Measured properties

Task: give the experimental result for (Mg0.92Fe0.072)2SiO4 (olivine, 298 K).
Answer: density 3.311 g/cm³

Task: give the experimental result for Pb9As4S15 (R3m, gratonite, calculated from X-ray cell).
Answer: density 6.17 g/cm³

Task: give the experimental result for Na4Zn2Si7O18(H2O)5 (Fdd2, gaultite, calculated from X-ray cell).
Answer: density 2.52 g/cm³

Task: give the experimental result for ReF6 (cubic).
Answer: density 4.06 g/cm³